Experiment gives SiC (ceramic, hot-pressed, 1 kg load) a Vickers hardness of 2610 kgf/mm². Experiments find that PbS (galena) has a Vickers hardness of 76 kgf/mm².